Values from experiment

Experiments find that BaSr2TeO6 (powder, doped with Dy3+, x = 0.02, diffuse reflectance Tauc plot) has an optical gap of 5.2 eV.